Laboratory data

In the laboratory, AgBr (Fm-3m, NaCl type, calorimetric) shows a Debye temperature of 144 K.

According to lab measurements, Ru (P63/mmc, hcp, diffraction, 298 K) has a Debye temperature of 495 K.

According to lab measurements, EuS (calorimetric) has a Debye temperature of 208 K.

According to lab measurements, TlCl (Pm-3m) has a Debye temperature of 126 K.